{"formula": "Pb6Sn2FeSb2S14 (potosiite, 50 g load)", "source": "experimental", "Vickers hardness [kgf/mm²]": 71.7}
{"formula": "AlCu (body-centred orthorhombic, HV0.01 load)", "source": "experimental", "Vickers hardness [kgf/mm²]": 794}
{"formula": "BN (F-43m, cubic (c-BN))", "source": "experimental", "Vickers hardness [kgf/mm²]": 4700}
{"formula": "TaSi2 (microhardness)", "source": "experimental", "Vickers hardness [kgf/mm²]": 1100}
{"formula": "Cr3Si", "source": "experimental", "Vickers hardness [kgf/mm²]": 1000}
{"formula": "TiN (film, 300 g load, 5 um PVD coating on cemented carbide, substrate influence likely)", "source": "experimental", "Vickers hardness [kgf/mm²]": 1409}
{"formula": "B4C (ceramic, hot pressed, 0.1 kg load)", "source": "experimental", "Vickers hardness [kgf/mm²]": 3200}
{"formula": "Ag", "source": "experimental", "Vickers hardness [kgf/mm²]": 43}
{"formula": "FeB (layer in boronised steel case)", "source": "experimental", "Vickers hardness [kgf/mm²]": 2000}
{"formula": "Pd (before hydrogen cycling)", "source": "experimental", "Vickers hardness [kgf/mm²]": 48}
{"formula": "Nd (polycrystal, α, as cast, 298 K)", "source": "experimental", "Vickers hardness [kgf/mm²]": 35}
{"formula": "NaCl", "source": "experimental", "Vickers hardness [kgf/mm²]": 21.2}
{"formula": "HfC (Fm-3m, NaCl type, microhardness)", "source": "experimental", "Vickers hardness [kgf/mm²]": 2900}
{"formula": "Nb0.95Rh0.05 (77 K)", "source": "experimental", "Vickers hardness [kgf/mm²]": 334}
{"formula": "TiC (face-centred cubic, HV0.1)", "source": "experimental", "Vickers hardness [kgf/mm²]": 3200}
{"formula": "Fe71.7Al28.3", "source": "experimental", "Vickers hardness [kgf/mm²]": 280}
{"formula": "SiC (ceramic, sintered)", "source": "experimental", "Vickers hardness [kgf/mm²]": 3500}
{"formula": "FeO(OH) (goethite, 100 g load)", "source": "experimental", "Vickers hardness [kgf/mm²]": 667}
{"formula": "Fe2B (approximate microhardness)", "source": "experimental", "Vickers hardness [kgf/mm²]": 1500}
{"formula": "Al (typical value)", "source": "experimental", "Vickers hardness [kgf/mm²]": 25}
{"formula": "CrN (film, 50 g load, arc-evaporated coating on cemented carbide, 298 K)", "source": "experimental", "Vickers hardness [kgf/mm²]": 1680}
{"formula": "RbCl (doped with 0.83 mol% Sr2+)", "source": "experimental", "Vickers hardness [kgf/mm²]": 22.5}
{"formula": "SmB66 (polycrystal, 200 g load, annealed 2 h at 2273 K)", "source": "experimental", "Vickers hardness [kgf/mm²]": 3610}
{"formula": "Ta (polycrystal, arc-melted, as cast, 673 K)", "source": "experimental", "Vickers hardness [kgf/mm²]": 82}